Laboratory data

composition & method & activation energy of diffusion [eV] \\
\hline
PbSe (doped with 0.5 mol% Ag2Se, p-type, for Pb, 673 to 1073 K) & experiment & 0.55 \\
Si3N4 (amorphous, film, hydrogen-containing silicon nitride, for Cu) & experiment & 1.1 \\
SiO2 (amorphous, fused silica, water diffusion, per molecule, for H2O) & experiment & 0.79 \\
TiC0.97 (same for C/Ti from 0.67 to 0.97, for Ti, 2193 to 2488 K) & experiment & 7.6494 \\
NaBr (for Na, 773 to 953 K) & experiment & 1.53 \\
Cu0.75Sb0.25 (β, for Cu, 773 to 923 K) & experiment & 0.315 \\
MgO (given as impurity migration energy, for Be) & experiment & 1.6 \\
Cu (dilute, for Au, 1023 to 1273 K) & experiment & 2.01 \\